Values from experiment

HfC (298 K) was studied experimentally, and its formation enthalpy equals -52.3 kcal/mol.